Measured properties

Experiments find that CdSnAs2 (I-42d, chalcopyrite) has an electronic permittivity of 14. Experiment gives AlN (P63mc, wurtzite, in the basal plane) an electronic permittivity of 4.4. Experiment gives GaAs (300 K) an electronic permittivity of 11. Experiment gives As (amorphous, optical) an electronic permittivity of 11. Experiments find that AgGaTe2 (along c, 300 K) has an electronic permittivity of 11. Experiment gives CdS (along c) an electronic permittivity of 5.5. Experiment gives SiO2 (quartz, optical frequencies, along c) an electronic permittivity of 2.4. Experiments find that Yb2O3 (film, optical-region permittivity, evaporated thin film, amorphous or polycrystalline) has an electronic permittivity of 3.6.